| compound | electronic permittivity, lab-measured |
|---|---|
| Pb0.25Sn0.75Te (6.5e+20 carriers per cm³, p-type, 300 K) | 36 |
| CuAl0.5Ga0.5Se2 (from reflectivity at 3000-4000 cm-1, in the basal plane) | 6.5 |
| CaO | 3.3 |
| Na0.76Ca0.24Al1.24Si2.76O8 (plagioclase, var. oligoclase, at optical frequencies) | 2.4 |
| PbTe (Fm-3m, NaCl type, 300 K) | 33 |
| TiO2 (I41/amd, anatase, along a) | 5.8 |
| GaTe | 6.2 |
| ZnGeP2 (I-42d, chalcopyrite) | 10 |
| ZnSnAs2 (in the basal plane) | 13 |
| Ag3AsS3 (proustite, in the basal plane, 295 K) | 7.5 |
| TiO2 (film, 18 nm thin film between Pt and p-type Si) | 7.6 |
| Ge (optical dielectric constant) | 16 |
| KCl (298 K) | 2.2 |
| FeS2 | 21 |
| CaWO4 (scheelite, in the basal plane) | 3.6 |
| PbWO4 (in the basal plane, 473 K) | 4.5 |